Laboratory data

compound & method & refractive index \\
\hline
Ba2NaNb5O15 (at 1064 nm, orthorhombic, tungsten bronze type, along a) & experiment & 2.258 \\
HgS (at 589 nm, 4-coordinate polymorph) & experiment & 3.37 \\
Al2O3 (sapphire, approximate) & experiment & 1.8 \\
LiF (at 60 nm) & experiment & 1.14 \\
Na4Al2Si6O17(H2O) (at 589 nm, ussingite, least principal value) & experiment & 1.504 \\
KSi2AlO6 (at 589 nm, along c) & experiment & 1.509 \\
MgCrO4(H2O)7 (P212121, at 589 nm, orthorhombic, greatest principal value) & experiment & 1.568 \\
KMgSO4Cl(H2O)2.75 (C2/m, at 589 nm, kainite, greatest principal value) & experiment & 1.516 \\
SiO2 (at 4200 nm, quartz, relative to air, in the basal plane, 291 K) & experiment & 1.4569 \\
PbSe (long-wavelength index) & experiment & 4.7 \\
Rb2Fe(SO4)2(H2O)6 (monoclinic, greatest principal value) & experiment & 1.4977 \\
LiF (visible) & experiment & 1.38 \\
CaHPO4(H2O)2 (at 589 nm, brushite, least principal value) & experiment & 1.54 \\
Mg0.86Fe0.14SiO3 (at 589 nm, orthopyroxene (bronzite), middle principal value) & experiment & 1.678 \\
MgTi2O5 (at 589 nm, least principal value) & experiment & 2.11 \\
Ca5(PO4)3F (at 589 nm, fluorapatite, in the basal plane) & experiment & 1.633 \\
Mg3(OH)4Si2O5 (at 589 nm, middle principal value) & experiment & 1.543 \\
Mn3Al2(SiO4)3 (Ia-3d, at 589 nm, spessartite garnet, approximate, natural mineral) & experiment & 1.8 \\
CaMoO4 (at 587.56 nm, in the basal plane, 292.65 K) & experiment & 1.9789 \\
Ca2Al2.58Fe0.42Si3O12(OH) (at 589 nm, epidote, least principal value) & experiment & 1.72 \\
CdTe (F-43m, at 600 nm, zincblende, approximate) & experiment & 3 \\
NH4I (at 589 nm) & experiment & 1.701 \\
NaAlSi3O8 (at 589 nm, plagioclase, heat-treated albite, after heat treatment, disordered, least principal value) & experiment & 1.5273 \\
CsI (at 361 nm) & experiment & 1.8823 \\
TlClO4 (Pnma, at 589 nm, orthorhombic (H2 type), middle principal value) & experiment & 1.6445 \\
MgCO3(H2O)3 (at 589 nm, nesquehonite, middle principal value) & experiment & 1.501 \\
NaSc(SO4)2 (at 589 nm, β, least principal value) & experiment & 1.565 \\
GaP (amorphous, film, at 2480 nm, flash evaporated at 100 K, annealed at 525 K) & experiment & 3.3 \\
KAlSi3O8 (at 589 nm, orthoclase, natural, Or90.5Ab7.1An2.4, middle principal value) & experiment & 1.523 \\
Na6CO3(SO4)2 (at 589 nm, burkeite, least principal value) & experiment & 1.448 \\
KAlSiO4 (at 589 nm, kaliophilite, single tabulated index) & experiment & 1.532 \\
TiO2 (Pbca, at 598 nm, brookite, middle principal value, 298 K) & experiment & 2.584 \\